Measured properties

- Si (double donor, first level, approximate, shallower with longer annealing, for oxygen thermal donor): defect level below the conduction band (experimental) 60 meV
- GaP (isolated donor, excited bound state, not the ground state, for O): defect level below the conduction band (experimental) 51.5 meV